Reported measurements

formula, source, magnetic order
Co2TiGa, experimental, ferromagnetic
MnSe (hexagonal low-temperature phase), experimental, antiferromagnetic
"UNi2Ge2 (I4/mmm, CeAl2Si2 type)", experimental, antiferromagnetic
CePtSn (TiNiSi type), experimental, antiferromagnetic
La0.9Ca0.1MnO3 (Pnma), experimental, ferromagnetic
CePtGe, experimental, antiferromagnetic
"Fe2O3 (γ (maghemite), spinel type)", experimental, ferrimagnetic
"Cu2MnAl (Fm-3m, Fe3Al-type superlattice, quenched from 800 C)", experimental, ferromagnetic
"LaSr2Mn2O7 (ferromagnetic planes, antiferromagnetic coupling between the two layers)", experimental, antiferromagnetic
"KMnF4 (powder, weak ferromagnetism from canting)", experimental, antiferromagnetic
"Fe3Pt (Pm-3m, Cu3Au type, ordered alloy)", experimental, ferromagnetic
"La0.1Bi0.9MnO3 (film, perovskite, on La2/3Sr1/3MnO3 on SrTiO3(001))", experimental, ferromagnetic
LuFe2O4, experimental, ferrimagnetic
"BiFeO3 (crystalline state, not amorphous)", experimental, antiferromagnetic
Dy (helimagnetic between 85 and 180 K), experimental, ferromagnetic
Ce2PtGa12 (P4/nbm), experimental, antiferromagnetic